Reported measurements

CaF2 (Fm-3m, fluorite) | measured | zone-centre LO phonon 473 cm⁻¹
AlN (P63mc, film, wurtzite, quasi-A1(LO), c-axis textured sputtered film under residual stress) | measured | zone-centre LO phonon 884 cm⁻¹
InN (P63mc, wurtzite, A1, 300 K) | measured | zone-centre LO phonon 586 cm⁻¹
GaN (P63mc, film, wurtzite, A1, 2 um film on sapphire, 298 K) | measured | zone-centre LO phonon 735 cm⁻¹
CdTe (F-43m, sphalerite) | measured | zone-centre LO phonon 171 cm⁻¹
ZnO (P63mc, wurtzite, A1, bulk) | measured | zone-centre LO phonon 579 cm⁻¹
CdSe0.85Te0.15 (P63mc, wurtzite, CdTe-like mode, average of A1 and E1, 300 K) | measured | zone-centre LO phonon 154 cm⁻¹
InP (cubic, 298 K) | measured | zone-centre LO phonon 344 cm⁻¹
Ga0.525In0.475P (film, GaP-like mode, partially ordered alloy, 298 K) | measured | zone-centre LO phonon 383 cm⁻¹
NaI | measured | zone-centre LO phonon 170 cm⁻¹
InP (F-43m, zincblende, 300 K) | measured | zone-centre LO phonon 346 cm⁻¹
KCl (at 77 or 295 K) | measured | zone-centre LO phonon 211 cm⁻¹
AlSb | measured | zone-centre LO phonon 345 cm⁻¹
GaN (P63mc, film, wurtzite, A1, approximate, GaN layer under InAlGaN on sapphire, 298 K) | measured | zone-centre LO phonon 735 cm⁻¹
CdTe (film, 0.5 um thick film on Al) | measured | zone-centre LO phonon 167 cm⁻¹
NaCl (Fm-3m, NaCl structure, 80 K) | measured | zone-centre LO phonon 264 cm⁻¹